| Compound | $E_g$ (eV) |
|---|---|
| Li2WO4 | 4.1 |
| Li2ZnSnSe4 | 2.0 |
| Li2ZnGeSe4 | 2.5 |
| Li2IrSi3 | 0 |